formula, source, monoclinic angle β [°]
"Ag3Pb2Sb3S8 (diaphorite, monoclinic)", measured, 116.67
Tl4SnS4 (monoclinic), measured, 103.69
Nd2(SO4)3(H2O)8, measured, 102.5
"ZnMoO4 (powder, β)", measured, 90.331